Values from experiment

compound	bond length (experimental) [Å]
Be3Al2Si6O18 (beryl, mean of four bonds, tetrahedral Be site, for Be-O)	1.654
Li2ZrN2 (P-3m1, for Zr-N)	2.27
Ir4Ge5 (P-4c2, for Ir-Ge)	2.519
Ge2Sb2Te5 (amorphous, as-deposited and laser-amorphised, for Ge-Te)	2.61
Sr2Fe0.95V0.05MoO6 (I4/m, powder, double perovskite, Fe-O(1), 2 bonds per octahedron, for Fe-O, 300 K)	1.989
Sb2Te3 (for Sb-Te)	2.95
Ca (Im-3m, β, bcc, for Ca-Ca, 773 K)	3.877
ZrSiO4 (I41/amd, zircon, for Si-O)	1.622
Al2LiMn3O9(H2O)3 (C2/m, lithiophorite, monoclinic, natural crystal, four shorter bonds of the octahedron, for Mn-O)	1.93
K3N(SO3)3(H2O)2 (Pnma, S(1) and S(2) sites, for N-S)	1.72
OsO2 (P42/mnm, rutile, metal-metal distance along rutile chain, for Os-Os)	3.184
SrS (Fm-3m, rock-salt, for Sr-S)	3